Measured properties

[lab-measured] Ga0.496In0.504P (film, direct, spontaneously ordered along [111], PL peak energy, photoluminescence peak, 298 K): band gap = 1.79 eV
[lab-measured] PbSe (Fm-3m, NaCl type, direct, at L, 300 K): band gap = 0.28 eV
[lab-measured] Te (hexagonal, direct, 300 K): band gap = 0.32 eV
[lab-measured] CdS (hexagonal, 6mm symmetry): band gap = 2.47 eV
[lab-measured] CuInS0.5Se1.5 (film, chalcopyrite, spray-pyrolysed): band gap = 1.0 eV
[lab-measured] In4Se3 (orthorhombic, direct): band gap = 0.64 eV
[lab-measured] GaSb (F-43m, zinc blende, direct, 2 K): band gap = 0.81 eV
[lab-measured] KBr (photoconductivity threshold, 77 K): band gap = 7.8 eV
[lab-measured] Fe2O3 (maghemite, approximate, n-type): band gap = 2.0 eV
[lab-measured] Sn24P19.3Br8 (clathrate-I, thermal gap from intrinsic conductivity, temperature-dependent conductivity): band gap = 0.14 eV
[lab-measured] Ag2SnSe3 (thermal gap from electrical measurements, electrical measurements): band gap = 0.7 eV
[lab-measured] Hg3(NCN)2Cl2 (Pca21, direct, approximate value): band gap = 3.1 eV
[lab-measured] CdSnAs2 (chalcopyrite, direct, lowest interband transition A): band gap = 0.26 eV
[lab-measured] Mg2Si (from temperature dependence of resistivity, resistivity versus temperature): band gap = 0.78 eV
[lab-measured] LiI (Eu-doped, 6Li-enriched scintillator): band gap = 6.1 eV
[lab-measured] Si (amorphous, film, hydrogenated a-Si:H, approximate): band gap = 1.7 eV